When Si4F10 is measured, the melting point is 68 °C.
When Ni3Ta (congruent) is measured, the melting point is 1550 °C.
When Mn4Al11 (incongruent, high-temperature form) is measured, the melting point is 1000 °C.
Researchers measured LaB6 (Pm-3m, CaB6 type) and found that its melting point is 2720 °C.